- CsI (298 K): bulk modulus (measured) 10.8 GPa
- BN (R3m, rhombohedral): bulk modulus (measured) 33.4 GPa
- KCl (sylvite, adiabatic, from single-crystal constants, 298 K): bulk modulus (measured) 18.1 GPa
- Al2O3 (adiabatic, 300 K): bulk modulus (measured) 253.6 GPa
- SiO2 (quartz, Voigt-Reuss-Hill average from single-crystal elastic constants): bulk modulus (measured) 40.4 GPa
- Al (isothermal, commercial-purity Al 1060, 343 K): bulk modulus (measured) 72.67 GPa
- NiTi: bulk modulus (measured) 140 GPa
- NaCl (Fm-3m, B1, Rydberg-Vinet fit, updated ruby pressure scale, 300 K): bulk modulus (measured) 23.4 GPa
- NaCl (halite): bulk modulus (measured) 26.4 GPa
- NaCl (halite, adiabatic, Voigt-Reuss-Hill average, 298 K): bulk modulus (measured) 24.7 GPa
- HgI2 (tetragonal, isothermal, Hill average of single-crystal elastic constants, 293 K): bulk modulus (measured) 14.83 GPa
- USb (8-coordinate, high-pressure phase): bulk modulus (measured) 84 GPa
- SiO2 (α-quartz): bulk modulus (measured) 37.7 GPa
- MgCu2 (adiabatic, from single-crystal elastic constants, 80 K): bulk modulus (measured) 89.5 GPa
- Mg3.5Fe3.5Si8O22(OH)2 (C2/m, cummingtonite): bulk modulus (measured) 78 GPa
- CuMoO4 (P-1, powder, γ, third-order Birch-Murnaghan fit, B' = 3.1): bulk modulus (measured) 68 GPa
- MgO (Fm-3m, periclase, adiabatic, Voigt-Reuss-Hill average, 298 K): bulk modulus (measured) 162.8 GPa
- SiO2 (coesite, isothermal, Reuss, from equation of state, 298 K): bulk modulus (measured) 101.9 GPa
- Pb (595.6 K): bulk modulus (measured) 36.96 GPa
- CaWO4 (scheelite, adiabatic, 298 K): bulk modulus (measured) 76.5 GPa
- CsBr (from single-crystal elastic constants, 300 K): bulk modulus (measured) 15.2 GPa
- Ne (solid, isothermal, 4 K): bulk modulus (measured) 1.097 GPa
- Zn: bulk modulus (measured) 69.4 GPa
- SrO (Fm-3m, rock salt, isothermal, 300 K): bulk modulus (measured) 81.66 GPa